Values from experiment

[measured] B0.71H0.29 (amorphous, film, a-B:H, 29 at% H): optical gap = 1.9 eV
[measured] PbSe (n-type, Sb-doped, FTIR absorption, 298 K): optical gap = 0.2 eV
[measured] C (Fd-3m, diamond): optical gap = 5.5 eV
[measured] BaSi2 (film, orthorhombic, evaporated polycrystalline film, photocurrent onset, photoresponse onset): optical gap = 1.3 eV
[measured] ZnTe (film, direct, Tauc plot): optical gap = 2.2 eV
[measured] Si0.9H0.1 (amorphous, film, a-Si:H, E04 (absorption coefficient 1e4 cm-1), glow discharge at 300 C, optical absorption): optical gap = 1.9 eV
[measured] Si (amorphous, film, hydrogenated a-Si:H, about 14-17% H, plasma deposited at 300 C, optical transmission): optical gap = 1.8 eV
[measured] Mg0.06Zn0.94O (film, wurtzite, direct, MOCVD film on sapphire, transmittance): optical gap = 3.5 eV